Experimental results

[experimental] Fe (Im-3m, α, dilute 111Cd probe at centre of cubic defect, not substitutional, positive sign, for Cd, 298 K): hyperfine field = 11.5 T
[experimental] FeF2 (P42/mnm, rutile, for Fe, 45 K): hyperfine field = 31.3 T
[experimental] Pr2Fe17 (R-3m, Th2Zn17 type, 6c site, for Fe, 85 K): hyperfine field = 34.3 T
[experimental] Tb2Co7B3 (Co 6i2 site, second of two signals, for Co, 4.2 K): hyperfine field = 0.96 T
[experimental] Fe23Zr6 (Fm-3m, Fe1 site (4b), for Fe, 298 K): hyperfine field = 16 T
[experimental] Dy(Fe0.7Co0.05Al0.25)2 (Fd-3m, C15 Laves, average over Fe sites, for Fe, 4.2 K): hyperfine field = 14.64 T
[experimental] SrFeO2.9 (tetragonally distorted perovskite, high-field Fe site of two, for Fe, 4 K): hyperfine field = 42.1 T
[experimental] RbMnCl3(H2O)2 (α, internal field at first proton site, below 4.56 K, for H): hyperfine field = 0.3065 T